compound & method & density [g/cm³] \\
\hline
NiO (Fm-3m, bunsenite) & experiment & 6.898 \\